Values from experiment

composition	cohesive energy (experimental) [kJ/mol]
Bi (atomisation enthalpy at 298 K, from standard state, 298 K)	207
Ga (standard atomisation enthalpy at 298 K, 298 K)	277
Bi (sublimation enthalpy at 298 K, 298 K)	210
Ra (standard sublimation enthalpy, 298 K)	159
Sc (P63/mmc, hcp, sublimation enthalpy at 298 K, 298 K)	378
Bi (enthalpy of atomisation at 298 K, 298.15 K)	199
In (atomisation energy)	243
Be (P63/mmc, hcp, standard enthalpy of atomization, 298 K)	324
Sm (atomization enthalpy of standard state, 298 K)	207
Pt (atomization enthalpy at 298 K, not 0 K, 298 K)	566
Mo (standard enthalpy of atomization at 298 K, 298 K)	657
C (standard enthalpy of atomization, from standard-state form, not 0 K)	717
Sb (atomization enthalpy of standard state, 298 K)	264
Rb (enthalpy of atomisation at 298 K, not 0 K, 298 K)	81
Y (sublimation enthalpy at 25 C, 298 K)	425
Ne (fcc)	1.9
Ga (orthorhombic, atomization enthalpy at 298 K, 298 K)	272
BeCl2 (enthalpy of atomisation at 298 K, 298.15 K)	1060
Tm (hcp, atomization enthalpy at 298.15 K, not 0 K, 298.15 K)	247
Sm (standard enthalpy of atomization)	207
Pr (enthalpy of atomization at 298 K, 298 K)	356
Np (enthalpy of vaporization at 298 K, 298 K)	465
Cd (enthalpy of atomization at 298 K, 298 K)	112
Ta (enthalpy of atomization at 25 C, 298 K)	782
Y (standard enthalpy of atomisation from the element's standard state, not 0 K energy)	424
Sn (atomization enthalpy at 298 K, 298 K)	302
Nb (standard enthalpy of atomization at 25 C, most stable form, 298 K)	743
Sn (enthalpy of atomisation)	304
Al (Fm-3m, fcc, atomisation enthalpy at 298 K, 298 K)	324
Pu (enthalpy of atomisation at 298 K, 298 K)	364
Co (atomization enthalpy at 298.15 K, not 0 K, 298.15 K)	425
MnO (atomization enthalpy from thermochemical formation enthalpies)	919